Experimental results

- InAs (heavy hole, along [100]): hole mass (measured) 0.35 m_e
- Si (Fd-3m, diamond, density-of-states, 300 K): hole mass (measured) 1.1 m_e